Mn (I-43m, α, quenched from 500 C) | lab-measured | unit cell a = 8.91 Å
Ba8CoNb6O24 (P-3m1, 8H perovskite) | lab-measured | unit cell a = 5.79 Å, c = 18.89 Å